Measured properties

| composition | unit cell, lab-measured |
|---|---|
| Ga2Sn2S5 (orthorhombic) | b = 6.218 Å |
| Nb5Si3 (tetragonal) | a = 6.57 Å, c = 11.881 Å |